Experiment gives K2SO4 (P63mc, hexagonal, high-temperature phase above 583 C) a unit cell of a = 5.897 Å, c = 8.083 Å.

Experiments find that V45Co40Si15 (R-3, R-phase, approximate composition, hexagonal axes) has a unit cell of a = 10.78 Å, c = 19.14 Å.

Experiment gives Rb3Ta5O14 (orthorhombic) a unit cell of a = 7.368 Å, c = 25.379 Å.

Experiment gives KBr (grown from aqueous solution at 1 g, aged 4 years, 298 K) a unit cell of a = 6.599 Å.

Experiments find that Th2.4Np1.6(PO4)4P2O7 (powder) has a unit cell of a = 12.751 Å, b = 10.359 Å, c = 7.006 Å.

Experiments find that CdP2 (tetragonal) has a unit cell of a = 5.285 Å, c = 19.787 Å.

Experiments find that EuBr3 (PuBr3 type) has a unit cell of c = 9.12 Å.

Experiment gives Ca5Si6O16(OH)2(H2O)4 (tobermorite) a unit cell of a = 11.233 Å, b = 7.372 Å, c = 22.56 Å.